Measured properties

Experiments find that Al2O3 (ceramic, commercial sintered alumina, 99.7 wt% Al2O3) has a thermal conductivity of 32 W/(m K). Experiments find that SiC (α, 300 K) has a thermal conductivity of 490 W/(m K). Experiment gives TiN (ceramic, typical value) a thermal conductivity of 38 W/(m K). Experiments find that Al2O3 (ceramic, sintered corundum, 293 K) has a thermal conductivity of 19.7 W/(m K). Experiment gives CsBr (223 K) a thermal conductivity of 1.2 W/(m K). Experiment gives Y2O3 (black sample, 293 K) a thermal conductivity of 18.9 W/(m K). Experiments find that Er (along c, 200 K) has a thermal conductivity of 18.5 W/(m K). Experiment gives Ta (173 K) a thermal conductivity of 58 W/(m K). Experiment gives Si (diamond cubic) a thermal conductivity of 138.5 W/(m K). Experiments find that BN (ceramic, hexagonal, hot-pressed, 97% BN, parallel to molding pressure, 830 K) has a thermal conductivity of 17.2 W/(m K). Experiment gives Cu (residual resistivity ratio 100, 240 K) a thermal conductivity of 401.9 W/(m K). Experiment gives Mg3Sb2 (lattice part, melted in Ta tubes, 298 K) a thermal conductivity of 2.08 W/(m K).